Reported measurements

Q: What core-level binding energy has been measured for Nd2O3 (4p1/2, for Nd)?
A: 247 eV.

Q: What core-level binding energy has been measured for Ta (3p1/2, for Ta)?
A: 2466 eV.

Task: give the experimental result for Mo0.95Re0.05S2 (4f7/2, Re-Re dimer, for Re).
Answer: core-level binding energy 41.4 eV

Task: give the experimental result for Cd (3d5/2, for Cd).
Answer: core-level binding energy 405 eV

Q: What core-level binding energy has been measured for I (4d, doublet unresolved, for I)?
A: 50 eV.

Task: give the experimental result for Cu2ZnSnS4 (3d5/2, for Sn).
Answer: core-level binding energy 486.26 eV

Task: give the experimental result for Ni (Ni 2p, metallic component under passive film, for Ni).
Answer: core-level binding energy 852.6 eV

Q: What core-level binding energy has been measured for Zr(IO3)4 (3d5/2, for Zr)?
A: 185.5 eV.

Task: give the experimental result for As2O3 (2p3/2, for As).
Answer: core-level binding energy 1326.4 eV

Task: give the experimental result for Mn2O3 (2p3/2, for Mn).
Answer: core-level binding energy 640.9 eV

Task: give the experimental result for Tb (4d, for Tb).
Answer: core-level binding energy 150.5 eV

Task: give the experimental result for CaZrO3 (2p1/2, C1s at 285.0 eV, for Ca).
Answer: core-level binding energy 350.3 eV

Task: give the experimental result for Ce (3d3/2, for Ce).
Answer: core-level binding energy 902.1 eV

Q: What core-level binding energy has been measured for HfO2 (film, Hf 4f5/2, for Hf)?
A: 18.7 eV.

Task: give the experimental result for Zr2NiH2 (2p3/2, relative to Fermi level, for Ni).
Answer: core-level binding energy 853.6 eV

Task: give the experimental result for In (3d5/2, relative to Fermi level, for In).
Answer: core-level binding energy 443.9 eV